- LiH3(SeO3)2: piezoelectric coefficient d26 (measured) -14.6 pC/N
- NdCa4O(BO3)3: piezoelectric coefficient d26 (measured) 16 pC/N